As measured, Zn(OH)2 (ε) is found to have a standard entropy of 81.588 J/(mol K).
As measured, HReO4 (298 K) is found to have a standard entropy of 158.2 J/(mol K).
WCl4 (298 K) was studied experimentally, and its standard entropy equals 198 J/(mol K).
As measured, Se (grey, 298 K) is found to have a standard entropy of 41.8 J/(mol K).
As measured, Al2O3 (R-3c, corundum, assessed for consistency with phase equilibria, 298 K) is found to have a standard entropy of 50.82 J/(mol K).
MoSe2 (298.15 K) was studied experimentally, and its standard entropy equals 89.1 J/(mol K).
As measured, CaO (298 K) is found to have a standard entropy of 39.78 J/(mol K).
As measured, GeSe (298.15 K) is found to have a standard entropy of 79.64 J/(mol K).
As measured, Ti3O5 (A (low-temperature solid), 298 K) is found to have a standard entropy of 129.43 J/(mol K).
Th(NO3)4(H2O)5 (298 K) was studied experimentally, and its standard entropy equals 543.2 J/(mol K).
MgSiO3 (akimotoite, 298 K) was studied experimentally, and its standard entropy equals 54.013 J/(mol K).
As measured, BeO (298.15 K) is found to have a standard entropy of 14.09 J/(mol K).